Experimental results

composition, source, unit cell
"AuIn2 (Fm-3m, fluorite type)", lab-measured, a = 6.515 Å
GdCa4O(BO3)3, lab-measured, c = 3.558 Å
Rh3Si4 (orthorhombic), lab-measured, "a = 18.819 Å, b = 3.614 Å, c = 5.813 Å"
Ni (fcc), lab-measured, a = 3.52 Å
Ca2SiS4 (orthorhombic), lab-measured, c = 6.17 Å
"SnSe (Fm-3m, halite, 298 K)", lab-measured, a = 6.02 Å
EuCrO3 (orthorhombic), lab-measured, c = 7.625 Å
Rb2ZnSi3S8 (triclinic), lab-measured, "a = 7.08 Å, b = 7.487 Å, c = 14.161 Å"
"Zn2In2S5 (hexagonal, polytype III_b)", lab-measured, c = 46.27 Å
"Au3Zn (film, α1-AuZn, tetragonal, high-temperature)", lab-measured, "a = 4.019 Å, c = 4.095 Å"
"Gd2SiO5 (powder, monoclinic P2_1/c)", lab-measured, "a = 9.128 Å, b = 7.058 Å, c = 6.746 Å"
"Cu8GeSe4Te2 (F-43m, cubic argyrodite type)", lab-measured, a = 10.43 Å
"MnSb (P63/mmc, NiAs type, composition may deviate from nominal)", lab-measured, "a = 4.12 Å, c = 5.78 Å"
TlBa2CuO5 (P4/mmm), lab-measured, "a = 3.85 Å, c = 9.59 Å"
(NH4)3Ga2(PO4)3 (monoclinic), lab-measured, c = 8.992 Å
"AlAs (F-43m, zinc blende)", lab-measured, a = 5.7 Å